Experimental results

As measured, Tl (P63/mmc, hcp, standard enthalpy of atomization, 298 K) is found to have a cohesive energy of 182 kJ/mol. As measured, Ba (sublimation energy at 25 C, 298 K) is found to have a cohesive energy of 175.6 kJ/mol.